Laboratory data

compound & method & Curie temperature [K] \\
\hline
La0.7Sr0.3Mn0.7Ti0.3O3 & experiment & 55 \\